Reported measurements

When Li3HfSe3 is measured, the unit cell is b = 3.71 Å, c = 9.52 Å.
Researchers measured YFe11Ti (I4/mmm, ThMn12 type) and found that its unit cell is a = 8.503 Å, c = 4.795 Å.
When Nb2O5 (γ, monoclinic) is measured, the unit cell is a = 7.317 Å, b = 15.728 Å.
Researchers measured Sr2Al(AsO4)2(OH) (grandaite) and found that its unit cell is a = 7.576 Å, b = 5.951 Å, c = 8.805 Å.
Researchers measured La0.66Sr1.34CuO3.33 (powder, tetragonal oxygen-deficient K2NiF4 type, tetragonal subcell; superstructure present) and found that its unit cell is a = 3.759 Å, c = 12.907 Å.
Researchers measured MgClBr(H2O)6 (MgCl2·6H2O type, monoclinic) and found that its unit cell is a = 10.053 Å, b = 7.243 Å, c = 6.16 Å.
Researchers measured Na7H4Mn(IO6)3(H2O)17 and found that its unit cell is a = 16 Å, b = 19.57 Å, c = 10.29 Å.
Researchers measured La3Rh and found that its unit cell is a = 15.01 Å, b = 10.5 Å, c = 13.34 Å.
Researchers measured Ta2O5 (ceramic, H-Ta2O5, monoclinic, laser sintered) and found that its unit cell is a = 3.784 Å, b = 3.802 Å, c = 35.82 Å.
Researchers measured Er2PbS4 (orthorhombic) and found that its unit cell is a = 7.863 Å, b = 28.525 Å, c = 11.995 Å.
When LiAlSi2O6 (P43212, β-spodumene, 298 K) is measured, the unit cell is a = 7.533 Å, c = 9.154 Å.
When LaNiO3 (film, perovskite, pseudocubic cell) is measured, the unit cell is a = 3.861 Å.
Researchers measured MgCl2 (R-3m, CdCl2 type) and found that its unit cell is c = 17.75 Å.
When Ca9In(PO4)7 (trigonal, low-temperature modification) is measured, the unit cell is c = 37.272 Å.
Researchers measured LuB22C2N (trigonal) and found that its unit cell is c = 44.464 Å.
Researchers measured Pr1.112Fe4B4 (Fe-B sublattice subcell of composite structure, 298 K) and found that its unit cell is c = 3.89 Å.
Researchers measured K0.8Na0.2AlSi3O8 (powder, high-temperature monoclinic alkali feldspar, synthetic) and found that its unit cell is a = 8.537 Å, b = 13.026 Å, c = 7.173 Å.
When K5Nd(MoO4)4 is measured, the unit cell is a = 10.36 Å, b = 17.943 Å, c = 14.301 Å.
Researchers measured LiNbO3 (congruent composition, about 48.5 mol% Li2O) and found that its unit cell is a = 5.151 Å, c = 13.864 Å.
Researchers measured TaBr4 (orthorhombic) and found that its unit cell is c = 12.88 Å.
Researchers measured GeS2 (GeS2(h), monoclinic) and found that its unit cell is b = 16.1 Å.
When Fe (Im-3m, α (bcc), purified iron) is measured, the unit cell is a = 2.858 Å.
Researchers measured (NH4)3W2Cl9 (K7_1) and found that its unit cell is a = 7.17 Å, c = 16.19 Å.
Researchers measured Zr0.97Nd0.0075Ce0.0225SiO3.99625 (I41/amd, ceramic, zircon) and found that its unit cell is a = 6.602 Å, c = 5.979 Å.
Researchers measured Fe7Si8O22(OH)2 (grunerite) and found that its unit cell is a = 9.59 Å, b = 18.43 Å, c = 5.34 Å.
Researchers measured Na2Pb2La2W2Ti4V4O30 (powder, orthorhombic, 298 K) and found that its unit cell is a = 19.509 Å, b = 19.098 Å, c = 3.761 Å.
Researchers measured Lu1.5Sm1.5Fe5O12 (Ia-3d, film, garnet, unstrained film value, LPE epitaxial film) and found that its unit cell is a = 12.402 Å.
When NaHo9(SiO4)6O2 (P63/m, powder, apatite) is measured, the unit cell is a = 9.337 Å, c = 6.76 Å.
When Ta6I14 is measured, the unit cell is a = 14.445 Å, b = 12.505 Å, c = 15 Å.
When PbZr0.52Ti0.48O3 (tetragonal, 325 K) is measured, the unit cell is c = 4.139 Å.
When Mn3As (D0_d, pseudo-tetragonal) is measured, the unit cell is a = 3.788 Å, b = 3.788 Å, c = 16.29 Å.
When MgF2 (tetragonal) is measured, the unit cell is a = 4.621 Å.